{"formula": "Al3(PO4)2(OH)3(H2O)5 (at 589 nm, wavellite, least principal value)", "source": "measured", "refractive index": 1.53}
{"formula": "SnO2 (at 589 nm, cassiterite, along c)", "source": "measured", "refractive index": 2.093}
{"formula": "Si (at 632.8 nm)", "source": "measured", "refractive index": 3.865}
{"formula": "Ca2Mg0.52Al0.96Si1.52O7 (at 589 nm, melilite, ordinary and extraordinary indices equal)", "source": "measured", "refractive index": 1.652}
{"formula": "CuCl (F-43m, at 10600 nm, zincblende)", "source": "measured", "refractive index": 1.893}
{"formula": "ZnS (at 1400 nm, uniaxial crystal, in the basal plane)", "source": "measured", "refractive index": 2.285}
{"formula": "Al2O3 (at 1064 nm, sapphire)", "source": "measured", "refractive index": 1.75}
{"formula": "Na3.80K0.31Ca1.61Mg0.11Al7.60Fe0.17Si40.30O96(H2O)26.03 (Cmcm, at 589 nm, mordenite, natural hydrated mineral, composition from same locality, middle principal value)", "source": "measured", "refractive index": 1.474}
{"formula": "LiTaO3 (at 1600 nm, in the basal plane, 298 K)", "source": "measured", "refractive index": 2.1174}
{"formula": "Pt(NH3)2(NO2)2 (isomer with NH3 trans to NO2, middle principal value)", "source": "measured", "refractive index": 1.742}
{"formula": "BeAl2O4 (at 589 nm, chrysoberyl, natural, greatest principal value)", "source": "measured", "refractive index": 1.755}
{"formula": "Cu (film, at 600 nm, thick annealed film)", "source": "measured", "refractive index": 0.17}
{"formula": "Ca5(PO4)3F (at 589 nm, apatite, natural crystal from Minot, decolourised by heating to 320 C, in the basal plane)", "source": "measured", "refractive index": 1.6335}
{"formula": "LiF (ambient pressure)", "source": "measured", "refractive index": 1.3935}
{"formula": "Pr2O2SO4 (at 589 nm, greatest principal value)", "source": "measured", "refractive index": 1.921}
{"formula": "Li2S2O6(H2O) (at 589 nm, least principal value)", "source": "measured", "refractive index": 1.5487}
{"formula": "(NH4)2Cd2(SO4)3 (langbeinite)", "source": "measured", "refractive index": 1.57}
{"formula": "TmFeO3 (at 429500 nm, orthoferrite, at 698 GHz, along b, 300 K)", "source": "measured", "refractive index": 4.71}
{"formula": "ZnO (P63mc, at 589 nm, zincite, natural gem-quality mineral, trace Mn, in the basal plane)", "source": "measured", "refractive index": 2.013}
{"formula": "Fe2SiO4 (Pnma, at 589 nm, fayalite (olivine), greatest principal value)", "source": "measured", "refractive index": 1.88}
{"formula": "S4N4 (at 589 nm, least principal value, 298 K)", "source": "measured", "refractive index": 1.908}
{"formula": "SiO2 (amorphous, visible)", "source": "measured", "refractive index": 1.458}
{"formula": "BaTiO3 (at 1064.2 nm, tetragonal, melt-grown, in the basal plane, 298 K)", "source": "measured", "refractive index": 2.3379}
{"formula": "KYb(WO4)2 (C2/c, at 633 nm, monoclinic, greatest principal value)", "source": "measured", "refractive index": 2.112}
{"formula": "Na1.55K0.35Mg1.64Ca0.07Sr0.04Ba0.07Fe0.04Al5.81Si30.22O72(H2O)21.01 (at 589 nm, ferrierite, natural sample, analysed composition, middle principal value)", "source": "measured", "refractive index": 1.48}
{"formula": "KF (long-wavelength limit, n infinity)", "source": "measured", "refractive index": 1.355}
{"formula": "(N2H5)2SnF6 (at 589 nm, least principal value)", "source": "measured", "refractive index": 1.442}
{"formula": "AgGaS2 (at 514.5 nm, in the basal plane)", "source": "measured", "refractive index": 2.664}
{"formula": "KGd(WO4)2 (wolframite type, least principal value)", "source": "measured", "refractive index": 1.978}
{"formula": "Co3(AsO4)2(H2O)8 (C2/m, at 589 nm, erythrite, middle principal value)", "source": "measured", "refractive index": 1.661}
{"formula": "Fe2O3 (R-3c, hematite, in the basal plane)", "source": "measured", "refractive index": 3.042}
{"formula": "MgF2 (at 2000 nm)", "source": "measured", "refractive index": 1.36}